formula & method & Vickers hardness [kgf/mm²] \\
\hline
CrN & experiment & 1800 \\
Dy & experiment & 55 \\
Sn (polycrystal, annealed) & experiment & 9 \\
SiO2 (quartz, load-independent, corrected for elastic recovery) & experiment & 1040 \\
Al2O3 (CVD coating material, average of literature values) & experiment & 2100 \\
AlN (ceramic, bulk sintered reference) & experiment & 1180 \\
Mg85Y10Cu5 (amorphous, melt-spun ribbon) & experiment & 205 \\
W (polycrystal, sintered rod, approximate) & experiment & 430 \\
Si (Fd-3m, diamond) & experiment & 1000 \\
Ta2B (tetragonal) & experiment & 2430 \\
Nb60Mo20Si20 (amorphous, melt-quenched ribbon, 100 g load) & experiment & 895 \\
CrB2 & experiment & 2100 \\
Rh (as-cast) & experiment & 139 \\
Pt0.980Au0.020 (2 wt% solute, solution-treated and water-quenched) & experiment & 86 \\
Zn (load-corrected true hardness) & experiment & 33.3 \\
VN & experiment & 1520 \\
Rh (polycrystal, annealed, commercial purity) & experiment & 120 \\
CrN (Fm-3m, NaCl type) & experiment & 1093 \\
CaF2 (fluorite) & experiment & 188 \\
Nb0.928Rh0.072 (300 K) & experiment & 254 \\
TaSi2 (P6222, C40) & experiment & 1200 \\
MnO2 (pyrolusite, natural mineral, 100 g load, average parallel to fibres) & experiment & 252 \\
MoC (ceramic, 100 g load, hot pressed, 90.7% dense, 298 K) & experiment & 1100 \\
Te & experiment & 26 \\
Ti1.5ZrVNb & experiment & 383.1 \\
SiC (microhardness) & experiment & 3500 \\
Nb (polycrystal, electron beam melted, recrystallised about 1100 C, 99.97% pure) & experiment & 65 \\
VN (fcc δ, microhardness, approximate) & experiment & 1520 \\
V (annealed, approximate guide value) & experiment & 140 \\
Ti0.5Al0.5N (film, as-deposited coating on cemented carbide) & experiment & 2500 \\
TiB2 (hexagonal, 298 K) & experiment & 3400 \\
K3Fe10S14 (I4/mmm, bartonite, average, 15 g load) & experiment & 104 \\